[lab-measured] BaTiO3 (tetragonal, constant stress, [111]-poled multidomain, 80 um domains, along [111], 298 K): static permittivity = 1300
[lab-measured] Be3Al2Si6O18 (beryl, radio frequencies, natural mineral, in the basal plane): static permittivity = 6.6
[lab-measured] Al2O3 (film, solution-processed, annealed at 180 C, approximate): static permittivity = 7.5
[lab-measured] P (yellow (white) phosphorus): static permittivity = 4.1
[lab-measured] LiNbO3 (R3c, unclamped (constant stress), along a): static permittivity = 84
[lab-measured] La3Ga5SiO14 (P321, langasite, along c): static permittivity = 51
[lab-measured] Eu2O3: static permittivity = 14
[lab-measured] TbTiTaO6 (ceramic, microwave): static permittivity = 37
[lab-measured] MnTa2O6 (ceramic, microwave frequency): static permittivity = 20
[lab-measured] (NH4)2BeF4 (deuterated (ND4), along a, 298 K): static permittivity = 10
[lab-measured] Al2O3 (ceramic, 99.94% alumina, at 1 MHz, 298 K): static permittivity = 9.1
[lab-measured] KH2PO4 (tetragonal (-42m), low frequency, along c): static permittivity = 21